By experiment, one obtains for LiClO3 a melting point of 127.6 °C.
Measurements on KZrF5 (γ) yield a melting point of 455 °C.
By experiment, one obtains for RbH2PO4 a melting point of 283 °C.
By experiment, one obtains for Mo2C (β, hexagonal) a melting point of 2520 °C.
By experiment, one obtains for Cs3TiCl6 a melting point of 710 °C.
Measurements on LiTaO3 (R3c, stoichiometric composition) yield a melting point of 1650 °C.
Measurements on Bi2Se3 yield a melting point of 700 °C.
Measurements on Ta2O5 yield a melting point of 1875 °C.
Measurements on Cu2CdSnSe4 (tetragonal, incongruent) yield a melting point of 782 °C.
By experiment, one obtains for H2 (solid, triple point) a melting point of -259.23 °C.
Measurements on K2MgSi3O8 (hexagonal) yield a melting point of 1134 °C.
Measurements on Ca12Al14O33 yield a melting point of 1413 °C.
Measurements on CaF2 yield a melting point of 1400 °C.
Measurements on La yield a melting point of 920 °C.
Measurements on Cs3GdI6 yield a melting point of 712 °C.
By experiment, one obtains for MoS2 (hexagonal) a melting point of 1750 °C.